Laboratory data

| composition | magnetic order, lab-measured |
|---|---|
| Gd5Pd2 | ferromagnetic |
| LuFeAl (P63/mmc, MgZn2 type) | ferromagnetic |
| BiCrO3 (perovskite) | antiferromagnetic |
| MnO (type 2 ordering) | antiferromagnetic |
| ErRh4B4 (tetragonal, below reentrant transition, normal state) | ferromagnetic |
| Fe2O3 (γ, defect spinel) | ferrimagnetic |
| CrSiTe3 (2D thin layers) | ferromagnetic |
| ErTiO3 (collinear) | ferrimagnetic |
| Fe3Al (ordered bcc) | ferromagnetic |
| Mn (γ (face-centred tetragonal), collinear, extrapolated from quenched Mn-Cu alloys) | antiferromagnetic |
| NaFeGe2O6 (powder, incommensurate helical modulation of antiferromagnetically coupled pairs) | antiferromagnetic |
| CrPt3 (Pm-3m, film, L1_2, chemically ordered) | ferrimagnetic |
| Pd2(SO3F)6 (mixed-valence Pd(II)Pd(IV), observed below 40 K) | ferromagnetic |
| Cu2MnSn (Heusler, atomically ordered state) | ferromagnetic |
| Rb2MnCl4 (I4/mmm, tetragonal) | antiferromagnetic |
| BiFeO3 (R3c, rhombohedral perovskite, G-type with spin cycloid) | antiferromagnetic |
| GdBi (NaCl type) | antiferromagnetic |
| TmTe (Fm-3m, NaCl type, type II) | antiferromagnetic |
| FeCO3 (at low magnetic field) | antiferromagnetic |
| Er0.7Pr0.3 (polycrystal) | ferromagnetic |
| CrTe (2D thin layers) | ferromagnetic |
| ErRhSi (Pnma, TiNiSi type) | antiferromagnetic |
| TbPd3S4 (Pm-3n, NaPt3O4 type, zero field, collinear, k = (1,0,0)) | antiferromagnetic |
| CeSb0.92Te0.05 (Fm-3m, rocksalt) | antiferromagnetic |